For Pb₄Pt, the band gap is zero. Take the band gap of Pb₂V₂Se₂O₁₁ to be 2.39 eV.